{"formula": "Mg1.75SiH0.5O4 (hydrous wadsleyite)", "source": "experimental", "density [g/cm³]": 3.3}